{"formula": "CuGaSe2 (bulk)", "source": "lab-measured", "band gap [eV]": 1.7}
{"formula": "CeFe4As12 (polycrystal, filled skutterudite, electrical resistivity)", "source": "lab-measured", "band gap [eV]": 0.01}
{"formula": "InAs (300 K)", "source": "lab-measured", "band gap [eV]": 0.3}
{"formula": "BiOCl (indirect, optical absorption, 298 K)", "source": "lab-measured", "band gap [eV]": 3.5}
{"formula": "NaSb (monoclinic)", "source": "lab-measured", "band gap [eV]": 0.8}
{"formula": "Hg3Se2Br2 (direct)", "source": "lab-measured", "band gap [eV]": 2.2}
{"formula": "GaAs (direct, T approaching 0 K, 0 K)", "source": "lab-measured", "band gap [eV]": 1.5}
{"formula": "Ga2O3 (C2/m, β, indirect, Mg-doped, (010) crystal, polarized transmittance, 298 K)", "source": "lab-measured", "band gap [eV]": 4.4}
{"formula": "Sr2IrO4 (approximate value)", "source": "lab-measured", "band gap [eV]": 0.6}
{"formula": "CdS (F-43m, zincblende, direct, 300 K)", "source": "lab-measured", "band gap [eV]": 2.5}
{"formula": "CdTe (F-43m, zincblende)", "source": "lab-measured", "band gap [eV]": 1.6}
{"formula": "Si0.74Ge0.26 (film, strained epilayer on Si, approximate, photoluminescence, 298 K)", "source": "lab-measured", "band gap [eV]": 1.0}
{"formula": "GaP (F-43m, sphalerite, conduction minimum at X)", "source": "lab-measured", "band gap [eV]": 2.3}
{"formula": "AgBr (optical excitation energy)", "source": "lab-measured", "band gap [eV]": 2.6}
{"formula": "TiO2 (0 K)", "source": "lab-measured", "band gap [eV]": 3.0}
{"formula": "GaN (2H, 300 K)", "source": "lab-measured", "band gap [eV]": 3.4}
{"formula": "SnS2 (film, weakly crystalline, solution-grown (SILAR), Sn/S 1/2.02)", "source": "lab-measured", "band gap [eV]": 2.2}
{"formula": "SiC (F-43m, cubic (β), indirect, approximate, optical absorption edge)", "source": "lab-measured", "band gap [eV]": 2.2}
{"formula": "SiC (F-43m, 3C, 4.2 K)", "source": "lab-measured", "band gap [eV]": 2.4}
{"formula": "CdS (direct, 0 K)", "source": "lab-measured", "band gap [eV]": 2.5}
{"formula": "SnS (film, indirect, as-deposited p-type electrodeposit)", "source": "lab-measured", "band gap [eV]": 1.2}
{"formula": "CdS (film, direct, solution grown film, optical absorption)", "source": "lab-measured", "band gap [eV]": 2.4}
{"formula": "CdTe (direct; zincblende and wurtzite not distinguished, 300 K)", "source": "lab-measured", "band gap [eV]": 1.4}
{"formula": "InP (direct, at the zone centre)", "source": "lab-measured", "band gap [eV]": 1.4}